Laboratory data

composition & method & optical gap [eV] \\
\hline
GeTe (amorphous, film, optical absorption, 300 K) & experiment & 0.7 \\
ZnO (P63mc, polycrystal, wurtzite) & experiment & 3.24 \\
Zn0.94Cd0.06O (P63mc, film, wurtzite, electrodeposited, annealed at 300 C, optical transmittance) & experiment & 3.22 \\
WSe2 (monolayer, approximate value) & experiment & 1.75 \\
In0.73Ga0.27As0.64P0.36 (film, direct, square-root fit to absorption edge, epitaxial layer on InP, optical absorption) & experiment & 0.94 \\
CuCo2O4 (Fd-3m, powder, spinel, direct transition, 32 nm crystallites, diffuse reflectance) & experiment & 1.38 \\
SnO2 (P42/mnm, rutile, E perpendicular to c, in the basal plane) & experiment & 3.48 \\
CdS (film, hexagonal, direct-gap extrapolation of alpha^2; slightly Cd-rich film, 2% P, UV/Vis absorption) & experiment & 2.3 \\
ZnSe (cubic, photoconductivity peak at absorption edge, undoped, photoconductivity spectral response, 300 K) & experiment & 2.68 \\
Bi2Ti2O7 (Fd-3m, powder, pyrochlore, sample BT1, from absorption onset wavelength, UV-vis absorption edge, 298 K) & experiment & 2.88 \\
As (amorphous, film) & experiment & 1.1 \\
Bi12O17Cl2 (without induced oxygen vacancies) & experiment & 2.47 \\